Values from experiment

Measurements on Ni2CO3(OH)2(H2O) (otwayite, orthorhombic) yield a density of 3.4 g/cm³.